As measured, CoSi2 (ion-implanted silicide in Si, for Co-Si) is found to have a bond length of 2.32 Å.
As measured, KSb (for Sb-Sb) is found to have a bond length of 2.88 Å.
S (within S8 ring molecule, for S-S) was studied experimentally, and its bond length equals 2.07 Å.
K4Ru2OCl10 (tetragonal, for Ru-O) was studied experimentally, and its bond length equals 1.8 Å.